{"formula": "Zr1.0Ti0.8Sn0.2O4 (ceramic, at 1 GHz, microstructure not optimised)", "source": "experimental", "static permittivity": 38.5}
{"formula": "CaCO3 (R-3c, calcite, in the basal plane)", "source": "experimental", "static permittivity": 8.48}
{"formula": "Pb(Zn0.0667Nb0.1333Zr0.4Ti0.4)O3 (ceramic, perovskite, sintered at 1000 C, near morphotropic phase boundary)", "source": "experimental", "static permittivity": 1364}
{"formula": "BaTiO3 (tetragonal, constant stress, poled multidomain, 90° domain size 14 um, along [111], 298 K)", "source": "experimental", "static permittivity": 1962}
{"formula": "SiO2 (amorphous, fused silica fiber)", "source": "experimental", "static permittivity": 3.8}
{"formula": "Sr0.35Ba0.65Y0.5Nb0.5O3 (ceramic, at microwave frequency)", "source": "experimental", "static permittivity": 34}
{"formula": "Zn0.7Mg0.3TiO3 (ceramic, microwave frequency)", "source": "experimental", "static permittivity": 22}
{"formula": "Ba1.2La4Ti4.2O15.6 (ceramic, at microwave frequencies)", "source": "experimental", "static permittivity": 44.9}
{"formula": "CaTiO3 (ceramic, perovskite, 100 Hz to 100 MHz, 299 K)", "source": "experimental", "static permittivity": 167}
{"formula": "AlN (at microwave frequency)", "source": "experimental", "static permittivity": 9}
{"formula": "S (orthorhombic, static (infinite wavelength), along b)", "source": "experimental", "static permittivity": 3.97}
{"formula": "(NH4)2H3IO6 (trigonal, along c, 298 K)", "source": "experimental", "static permittivity": 180}
{"formula": "BaZn0.18Co0.12Nb0.6Ga0.05Ta0.05O3 (ceramic, microwave)", "source": "experimental", "static permittivity": 35}
{"formula": "Mg4Nb1.9375V0.0625O9 (ceramic, microwave frequency)", "source": "experimental", "static permittivity": 11.6}
{"formula": "K0.45Na0.55NbO3 (ceramic, poled ceramic, constant stress, along 11, 298 K)", "source": "experimental", "static permittivity": 290}
{"formula": "Na2HAsO4(H2O)12 (along a)", "source": "experimental", "static permittivity": 7.26}
{"formula": "CdS (298 K)", "source": "experimental", "static permittivity": 9.5}
{"formula": "TiO2 (film, 78 nm LPCVD film on Si, MOSFET gate dielectric)", "source": "experimental", "static permittivity": 42}
{"formula": "Sr2GaTaO6 (complex perovskite, at microwave frequency)", "source": "experimental", "static permittivity": 27}
{"formula": "ZrO2 (film, grown by atomic layer deposition)", "source": "experimental", "static permittivity": 23}
{"formula": "Y2O3 (film)", "source": "experimental", "static permittivity": 12}
{"formula": "Nd2O3 (298 K)", "source": "experimental", "static permittivity": 16}
{"formula": "GaAs (F-43m, zincblende)", "source": "experimental", "static permittivity": 12.83}
{"formula": "Pb0.91La0.09(Zr0.65Ti0.35)0.9775O3 (ceramic, from capacitance of stressed, partly reduced wafer)", "source": "experimental", "static permittivity": 3800}
{"formula": "ZnO (hexagonal 6mm, constant stress (free), along c)", "source": "experimental", "static permittivity": 12.64}
{"formula": "CsF (Fm-3m, NaCl structure, 350 K)", "source": "experimental", "static permittivity": 8.22}
{"formula": "KSr2Nb5O15 (approximate, along c, 298 K)", "source": "experimental", "static permittivity": 800}
{"formula": "La3Ga5SiO14 (langasite, average of several studies, along c)", "source": "experimental", "static permittivity": 50.51}
{"formula": "Y2O3 (amorphous, film)", "source": "experimental", "static permittivity": 12}
{"formula": "MgCaSi2O6 (diopside)", "source": "experimental", "static permittivity": 8.6}
{"formula": "Bi2ZnB2O7 (eps22 component, constant stress, along b, 298 K)", "source": "experimental", "static permittivity": 18.5}
{"formula": "NaNbO3 (small alternating voltage, along c, 298 K)", "source": "experimental", "static permittivity": 670}